Zn (sublimation energy at 0 K, 0 K) was studied experimentally, and its cohesive energy equals 1.36 eV per atom.
As measured, LiCl is found to have a cohesive energy of 3.65 eV per atom.
VCl2 was studied experimentally, and its cohesive energy equals 3.98 eV per atom.
In (heat of sublimation at 298 K, selected value, 298 K) was studied experimentally, and its cohesive energy equals 2.4718 eV per atom.
As measured, Ag (standard enthalpy of sublimation) is found to have a cohesive energy of 2.944 eV per atom.
As measured, Ni (heat of sublimation to atoms) is found to have a cohesive energy of 4.4 eV per atom.
As measured, P (0 K) is found to have a cohesive energy of 3.24 eV per atom.
Si (four-coordinate structure) was studied experimentally, and its cohesive energy equals 4.75 eV per atom.
As measured, W (sublimation energy) is found to have a cohesive energy of 8.66 eV per atom.
Al (heat of atomization) was studied experimentally, and its cohesive energy equals 3.41 eV per atom.
SiI4 was studied experimentally, and its cohesive energy equals 2.18 eV per atom.
As measured, Mg (corrected for zero-point energy) is found to have a cohesive energy of 1.5 eV per atom.
As measured, Al2O3 (atomization enthalpy at 298 K, from measured heats, 298 K) is found to have a cohesive energy of 6.33 eV per atom.
K (0 K) was studied experimentally, and its cohesive energy equals 0.934 eV per atom.
As measured, W (at 0 K) is found to have a cohesive energy of 8.66 eV per atom.
V (sublimation energy) was studied experimentally, and its cohesive energy equals 5.33 eV per atom.